{"formula": "Ca4Si3O9(OH)2 (foshagite)", "source": "measured", "unit cell": "a = 10.32 Å, b = 7.36 Å, c = 14.07 Å"}
{"formula": "Ca2Mn2Si4O11(OH)4(H2O)2 (ruizite, A2 setting)", "source": "measured", "unit cell": "a = 11.984 Å, b = 6.175 Å, c = 9.052 Å"}
{"formula": "Cs4Ge4S10(H2O)3 (monoclinic)", "source": "measured", "unit cell": "a = 12.558 Å, b = 12.322 Å, c = 16.698 Å"}
{"formula": "AuMg3 (P63/mmc, DO_18)", "source": "measured", "unit cell": "a = 4.63 Å, c = 8.44 Å"}
{"formula": "Cu2.15Zn0.85SnSe4 (powder)", "source": "measured", "unit cell": "a = 5.692 Å, c = 11.35 Å"}
{"formula": "SiO2 (OC tridymite, high-temperature phase, listed with 220 C)", "source": "measured", "unit cell": "a = 8.74 Å, b = 5.04 Å, c = 8.24 Å"}
{"formula": "ZnWO4 (wolframite, 298 K)", "source": "measured", "unit cell": "a = 4.691 Å, b = 5.72 Å"}
{"formula": "Ca4Na6(SO4)6F2 (P63/m, apatite)", "source": "measured", "unit cell": "a = 9.49 Å, c = 6.87 Å"}
{"formula": "CaO (Fm-3m, rock salt)", "source": "measured", "unit cell": "a = 4.797 Å"}
{"formula": "Tl2Ba2CuO6 (orthorhombic, unspecified oxygen excess)", "source": "measured", "unit cell": "a = 5.473 Å, b = 5.483 Å, c = 23.277 Å"}
{"formula": "YBa2Cu3O7 (orthorhombic Y-123, at low temperature)", "source": "measured", "unit cell": "a = 3.82 Å, b = 3.88 Å, c = 11.63 Å"}
{"formula": "Mo (film, stressed film sputtered at 0.90 Pa, from out-of-plane (110) spacing)", "source": "measured", "unit cell": "a = 3.157 Å"}
{"formula": "Li26Na58Ba38N (F-43m, 293 K)", "source": "measured", "unit cell": "a = 27.528 Å"}
{"formula": "CuI (P63mc, wurtzite (B4), 675 to 713 K)", "source": "measured", "unit cell": "a = 4.31 Å"}
{"formula": "LiTm2Cl5", "source": "measured", "unit cell": "a = 15.288 Å, b = 6.506 Å, c = 7.15 Å"}
{"formula": "Cr2Zr (hexagonal)", "source": "measured", "unit cell": "a = 5.079 Å"}
{"formula": "CdLi (γ cF16)", "source": "measured", "unit cell": "a = 6.7 Å"}
{"formula": "Sn (tetragonal)", "source": "measured", "unit cell": "a = 5.819 Å, c = 3.175 Å"}
{"formula": "La (Im-3m, γ, bcc, phase stable above 865 C)", "source": "measured", "unit cell": "a = 4.26 Å"}
{"formula": "MnSe2 (Pa-3, pyrite)", "source": "measured", "unit cell": "a = 6.43 Å"}
{"formula": "BaI2 (C23)", "source": "measured", "unit cell": "a = 8.862 Å, c = 5.268 Å"}
{"formula": "GdRh5 (P6/mmm, CaCu5 type)", "source": "measured", "unit cell": "a = 5.168 Å, c = 4.306 Å"}
{"formula": "FeOOH (γ, lepidocrocite)", "source": "measured", "unit cell": "a = 12.4 Å, b = 3.87 Å, c = 3.08 Å"}
{"formula": "YFe2O4 (polycrystal, monoclinic, stoichiometric, distorted hexagonal cell, gamma 120.20 deg, 222 K)", "source": "measured", "unit cell": "a = 3.534 Å, b = 3.513 Å, c = 24.771 Å"}
{"formula": "GeLiPr (P-62m, modified Fe2P type)", "source": "measured", "unit cell": "a = 7.316 Å, c = 4.373 Å"}
{"formula": "Cu2Se (Fm-3m, berzelianite)", "source": "measured", "unit cell": "a = 5.739 Å"}
{"formula": "Hg(NH3)2Br2 (cubic)", "source": "measured", "unit cell": "a = 4.221 Å"}
{"formula": "MoN0.506 (cubic)", "source": "measured", "unit cell": "a = 4.162 Å"}
{"formula": "La0.96Ba1.92Cu3O7 (La-123 structure)", "source": "measured", "unit cell": "a = 3.914 Å, c = 11.771 Å"}
{"formula": "RhSe1.75 (Pa-3, C2)", "source": "measured", "unit cell": "a = 6.015 Å"}
{"formula": "Ti2SC (hexagonal)", "source": "measured", "unit cell": "a = 3.2 Å, c = 11.2 Å"}
{"formula": "Si (diamond)", "source": "measured", "unit cell": "a = 5.43 Å"}